Laboratory data

compound	Young's modulus (experimental) [GPa]
Si (along [111])	185
Y (hcp)	66.1
CoCrFeMnNi (polycrystal)	203
Cr2N (hexagonal)	313.8